Experimental results

YbCl2 (orthorhombic, 298 K) by measurement -> standard entropy 122.6 J/(mol K)